Values from experiment

[measured] NiMnO3 (R-3, ilmenite, 298 K): unit cell = a = 4.91 Å
[measured] Pu2S3 (α, orthorhombic, α-Ce2S3 type): unit cell = a = 7.39 Å, b = 15.32 Å, c = 3.98 Å
[measured] LiCl (fcc, 298 K): unit cell = a = 5.14 Å
[measured] CsO2: unit cell = a = 6.29 Å, c = 7.28 Å
[measured] Bi12TiO20 (sillenite): unit cell = a = 10.17 Å
[measured] TiTe (NiAs-type superlattice, superlattice cell): unit cell = c = 12.65 Å
[measured] K3NdSi6O15: unit cell = a = 16.01 Å, b = 14.98 Å, c = 7.28 Å
[measured] Pd20Te7 (rhombohedral, Pd20Sb7 type): unit cell = a = 11.8 Å, c = 11.17 Å
[measured] Ag2ZnSnS4 (tetragonal): unit cell = a = 5.78 Å
[measured] Li0.9617Al0.0257Fe0.9805PO4 (powder, olivine, Al-doped, trace Cr, Mg and Ni, carbon-coated): unit cell = a = 10.32 Å, b = 6.02 Å, c = 4.69 Å
[measured] Eu2O3: unit cell = a = 10.87 Å
[measured] BaIrO3 (powder, 6H): unit cell = a = 5.75 Å, b = 9.94 Å, c = 14.36 Å